Experimental results

## SmCo4B
Experimental results
magnetic order: ferromagnetic

## MnCO3 (R-3c, trigonal, weak ferromagnetic moment)
Experimental results
magnetic order: antiferromagnetic

## NiFeSb (F-43m, C1_b half-Heusler)
Experimental results
magnetic order: ferromagnetic

## Co0.8Ti0.8Fe0.4O3 (ilmenite)
Experimental results
magnetic order: ferrimagnetic

## Ba3Fe2ReO9 (hexagonal perovskite)
Experimental results
magnetic order: ferrimagnetic

## CuFeO2 (collinear 4-sublattice up-up-down-down ground state, zero field)
Experimental results
magnetic order: antiferromagnetic

## BiMnO3 (perovskite)
Experimental results
magnetic order: ferromagnetic

## DyBaMn2O6 (A-site-ordered double perovskite)
Experimental results
magnetic order: antiferromagnetic

## LaCoPO (weak itinerant)
Experimental results
magnetic order: ferromagnetic

## K0.058V(Cr(CN)6)0.79(SO4)0.058(H2O)0.93
Experimental results
magnetic order: ferrimagnetic

## La0.7Ca0.3MnO3 (film, 77 K)
Experimental results
magnetic order: ferromagnetic

## La0.5Pr0.5(Fe0.88Si0.12)13 (Fm-3c, polycrystal, NaZn13 type)
Experimental results
magnetic order: ferromagnetic